ZrSe₂
Bandgap: 1.2 eV

Pd₂Se
Bandgap: 0 eV

Tl₂SnSe₃
Bandgap: 1.3 eV

AgFeSe₂
Bandgap: 0.23 eV